composition & method & ferroelectric Curie temperature [°C] \\
\hline
Bi3TiNbO9 (layered perovskite) & experiment & 909 \\
Bi0.455Na0.47K0.015Ba0.06Ti0.97Nb0.03O3 (ceramic, 001-textured 83%, Bi0.5Na0.5TiO3 template) & experiment & 314 \\
LiTaO3 (LiNbO3 type) & experiment & 660 \\
Pb(Mg0.33333Nb0.66667)0.62Ti0.38O3 (tetragonal perovskite, on heating, tetragonal to cubic) & experiment & 176.9 \\
Bi3.96Ce0.04Ti2.94W0.03Ta0.03O12 (ceramic) & experiment & 650 \\
Rb2ZnCl4 & experiment & -81 \\
K0.5Bi0.5TiO3 (ceramic, perovskite, relaxor, permittivity maximum at 1 MHz, 94% dense) & experiment & 384 \\
K0.38Na0.52Li0.04Nb0.86Ta0.10Sb0.04O2.97 (ceramic) & experiment & 276 \\
Sr5BiTi3Nb7O30 (tungsten-bronze type, ferroelectricity marked uncertain) & experiment & 10 \\
PbTiO3 (film, approximate, film listed as amorphous as deposited) & experiment & 490 \\
Bi3.5Er0.5Ti3O12 (film, bismuth-layered perovskite, at 1 MHz, diffuse transition) & experiment & 575 \\
PbTiO3 (perovskite) & experiment & 495 \\
BaTiO3 (approximate, KF-flux-grown crystals) & experiment & 120 \\
Sr0.81Bi2.13Ta2O9 (Sr-deficient, Bi-excess) & experiment & 410 \\
Pb2InNbO6 (perovskite, relaxor, permittivity maximum) & experiment & 90 \\
K2Ba4Nb10O30 (tungsten bronze) & experiment & 392 \\
Ba0.85Ca0.15Zr0.1Ti0.9O3 (ceramic) & experiment & 90 \\
NH4Fe(SO4)2(H2O)12 (alum) & experiment & -185 \\
PbNb2O6 (orthorhombic, related to tetragonal tungsten bronze) & experiment & 570 \\
PbSc0.275Ta0.275Ti0.45O3 (ceramic) & experiment & 205 \\
BaTiO3 (tetragonal perovskite, approximate, cubic-tetragonal transition on cooling) & experiment & 130 \\
BaBi4Ti4O15 (ceramic, orthorhombic Aurivillius, approximate, diffuse transition, relaxor) & experiment & 410 \\
BaTiO3 (ceramic, hydrothermal powder, grain size 2.1 um) & experiment & 125 \\
Ba4Nd2Fe2Nb8O30 (tungsten bronze, approximate) & experiment & 55 \\
PbSc0.5Ta0.5O3 (ceramic, material used in field-induced mode) & experiment & 25 \\
LiTaO3 (approximate value) & experiment & 600 \\
NaH3(SeO3)2 (phase II to I transition) & experiment & -79 \\
Pb(Fe2W)0.33333O3 (ceramic) & experiment & -90 \\
K0.44Na0.52Li0.04Nb0.84Ta0.10Sb0.06O3 (ceramic) & experiment & 265 \\
BaTiO3 (ceramic, from permittivity maximum at 10 kHz) & experiment & 135 \\
Pb(Ni0.3333Nb0.6667)O3 (relaxor, temperature of dielectric maximum) & experiment & -120 \\
Pb6Bi4Mo2O18 & experiment & 500 \\